Experimental results

Experiments find that AlMoNbTi (polycrystal, cast and annealed, 298 K) has a Vickers hardness of 510 kgf/mm².
Experiments find that Pt0.861Cu0.139 (annealed at 800 C, 5 wt% Cu) has a Vickers hardness of 150 kgf/mm².
Experiment gives SiO2 (amorphous, fused silica, 0.1 kg load) a Vickers hardness of 650 kgf/mm².
Experiments find that Cu5FeS4 (bornite, natural mineral, mean of reported values) has a Vickers hardness of 103 kgf/mm².